Experimental results

composition, source, activation energy of diffusion [kJ/mol]
"Co (β, for Co, 1320 to 1584 K)", measured, 287.6